Experimental results

## Li2SO4(H2O)
Measured results
piezoelectric coefficient d23: -1.8 pC/N